For AuAl2, the band gap is zero. What is the band gap of Ti4AlN3? It has none, as it is a metal. ZrAl2 has a band gap of 0 eV. It is a metal. Take the band gap of NiAl2O4 to be 3.34 eV.